| composition | optical gap [eV], lab-measured |
|---|---|
| SnS (film, direct, source temperature 550 C, optical absorption) | 1.2 |
| As2SSe2 (amorphous, glass; edge at 15% transmission, 0.178 cm thick (absorption about 8 cm-1), optical transmission, 298 K) | 1.6 |